Values from experiment

composition	Vickers hardness (measured) [kgf/mm²]
FeSb2S4 (berthierite, natural mineral, 100 g load)	171
Ba8Zn7Si39 (Pm-3n, clathrate-I)	706
MnO2 (pyrolusite, natural mineral, 100 g load, microcrystalline)	292
SnO2 (cassiterite, natural mineral, mean of reported values)	1200
Au (native mineral)	51
Al2O3 (ceramic, from 97% Al2O3 powder, HV 30, scatter ±500)	1700
CaSO4(H2O)2 (gypsum)	60
Y (approximate, strongly dependent on O content)	65
CuMnO2 (crednerite, micro-indentation, printed as VHN with subscript 2 (load))	200
TiN (film, HV10, dense film sputtered at -60 V bias)	2370
Ag3AuTe2 (petzite, 30 g load, mean of natural mineral grains)	47
Fe3C (orthorhombic)	900
Ba8Pt2.7Ge41.8 (Pm-3n, clathrate-I)	495
Fe0.75Al0.2Si0.05 (Fm-3m, D03, annealed 100 h at 750 K)	426
Al2O3 (ceramic, hot pressed, approximate)	1700
FeO(OH) (lepidocrocite, 100 g load)	402
Ce (polycrystal, approximate, evaluated value, 298 K)	25
Fe3C (cementite, approximate, micro-constituent of steel)	1100
Nb (annealed)	160
TiN	2100
Mo2C (cph (L'_3), 100 g load)	1800
Sr(NO3)2 ((111) face)	46
FeS2 (pyrite, 100 g load, mean value, natural mineral)	1160
Mo0.797Re0.203 (411 K)	235